Reported measurements

In the laboratory, Mg2GeO4 (olivine) shows a unit cell of a = 10.3 Å, b = 6.02 Å, c = 4.92 Å.